compound, source, saturation magnetisation [T]
"Mn0.48Zn0.52Fe2O4 (soft ferrite, saturation induction)", experimental, 0.36